Values from experiment

- K (polycrystal, averaged literature data): work function (lab-measured) 2.2 eV
- Au: work function (lab-measured) 4.9 eV
- HfO2 (apparent (Richardson) work function, 1300 to 1500 K): work function (lab-measured) 3.8 eV
- ZnO (approximate, electron transport layer): work function (lab-measured) 4.3 eV
- Si (diamond): work function (lab-measured) 4.5 eV
- Al (Fm-3m, fcc (A1)): work function (lab-measured) 4.2 eV
- ReSi2 (298 K): work function (lab-measured) 3.9 eV
- Pt: work function (lab-measured) 5.4 eV
- Sn (W0 in W = W0 + alpha T, extrapolated to 0 K): work function (lab-measured) 4.4 eV
- Ta (film, deposited at 77 K, annealed): work function (lab-measured) 4.1 eV
- C (P63/mmc, graphite): work function (lab-measured) 4.4 eV
- Mo (polycrystal, from Li ionization, high temperature): work function (lab-measured) 4.3 eV